{"formula": "Bi0.4224Na0.4224Ba0.1152Ag0.036Li0.004Ti0.96Nb0.04O3 (ceramic, pseudocubic perovskite, poled ceramic, over 95% dense, approximate value)", "source": "measured", "piezoelectric coefficient d33 [pC/N]": 9}
{"formula": "Ba0.85Ca0.15Ti0.9Zr0.1O3 (rhombohedral-tetragonal coexistence, with 0.8 wt% Ba(Cu0.5W0.5)O3 added)", "source": "measured", "piezoelectric coefficient d33 [pC/N]": 541}
{"formula": "PbZr0.53Ti0.47O3 (polycrystal)", "source": "measured", "piezoelectric coefficient d33 [pC/N]": 220}
{"formula": "Bi0.47Na0.47Ba0.06TiO3 (ceramic, 001-textured 91%, BaTiO3 template)", "source": "measured", "piezoelectric coefficient d33 [pC/N]": 260}
{"formula": "K0.5Na0.5NbO3 (ceramic, orthorhombic, approximate, spark plasma sintered, submicron grains)", "source": "measured", "piezoelectric coefficient d33 [pC/N]": 148}
{"formula": "Bi0.365Pb0.635Sc0.365Ti0.635O3", "source": "measured", "piezoelectric coefficient d33 [pC/N]": 700}